Values from experiment

composition, source, Poisson's ratio
"Fe (quasi-isotropic, 298 K)", measured, 0.2945
"GaAs (stress along [010], transverse strain along [001], along [010], 300 K)", measured, 0.312